Measured properties

composition & method & unit cell \\
\hline
PbFe12O19 (P63/mmc, magnetoplumbite, along a) & experiment & a = 5.889 Å \\
CeSb0.70Te0.28 (Fm-3m, rocksalt) & experiment & a = 6.41 Å \\
RuAsTe (arsenopyrite type, 298 K) & experiment & c = 6.41 Å \\
UO2CO3(H2O)2 (joliotite, orthorhombic cell) & experiment & a = 8.16 Å, b = 10.35 Å, c = 6.32 Å \\
RbH (rock salt) & experiment & a = 6.037 Å \\
Mn3Zn0.5Ge0.5N (295 K) & experiment & a = 3.919 Å \\
YBaSrCu3O7 (nominal composition) & experiment & c = 11.5 Å \\
Al2CuMg (S phase, orthorhombic) & experiment & a = 4.008 Å, b = 9.249 Å, c = 7.154 Å \\
ErVO4 (I41/amd, zircon) & experiment & a = 7.1 Å, c = 6.279 Å \\
HoCr3S6 (orthorhombic) & experiment & c = 10.5 Å \\
(Mn0.95Cr0.05)19Si33 (P-4n2, 298 K) & experiment & a = 5.533 Å, c = 83.068 Å \\
HNa5(Cu4O(B20O32(OH)8))(H2O)32 (I-4) & experiment & a = 18.66 Å, c = 10.42 Å \\
Y3Ni7B2C (P63/mmc, 298 K) & experiment & a = 4.985 Å, c = 13.94 Å \\
Cr1.12Ni2.88 (Fm-3m, cubic) & experiment & a = 3.54 Å \\
Au2O3 & experiment & a = 12.82 Å, b = 10.52 Å, c = 3.838 Å \\
Ba2CrUO6 (hexagonal barium titanate type) & experiment & a = 5.83 Å, c = 14.4 Å \\
LiBi (P4/mmm, L1_0, face-centred tetragonal cell) & experiment & a = 4.75 Å, c = 4.25 Å \\
Cr3C2 (orthorhombic) & experiment & a = 11.47 Å, b = 5.545 Å, c = 2.83 Å \\
DyOBr & experiment & a = 3.867 Å, c = 8.219 Å \\
PuC0.74 (Fm-3m, NaCl type, in equilibrium with Pu3C2) & experiment & a = 4.954 Å \\
Fe3Si (α2, CsCl (B2) type) & experiment & a = 2.81 Å \\
Ce0.975Ti2O5.95 (powder, brannerite, 298 K) & experiment & a = 9.832 Å, b = 3.753 Å, c = 6.885 Å \\
La1.9808Sr0.0192CuO4 (orthorhombic, 2 K) & experiment & a = 5.344 Å, b = 5.421 Å, c = 13.14 Å \\
Ti (Im-3m, β, bcc, 1173 K) & experiment & a = 3.306 Å \\
NaAlSi3O8 (high albite, 298 K) & experiment & a = 8.151 Å, b = 12.872 Å, c = 7.108 Å \\
ZnSe (hexagonal) & experiment & a = 3.996 Å, c = 6.54 Å \\
Y2Co17 (R-3m, Th2Zn17 type) & experiment & a = 8.344 Å, c = 12.192 Å \\
Bi3Fe5O12 (Ia-3d, garnet) & experiment & a = 12.623 Å \\
YBa2(Cu0.975Zn0.025)3O7 (orthorhombic) & experiment & a = 3.82 Å, b = 3.89 Å, c = 11.673 Å \\
KAg4I5 & experiment & a = 11.13 Å \\
Ce3Ni13B2 (P6/mmm, 298 K) & experiment & a = 4.954 Å, c = 10.972 Å \\
Sr4KLiNb10O30 (tetragonal) & experiment & a = 12.41 Å, c = 3.91 Å \\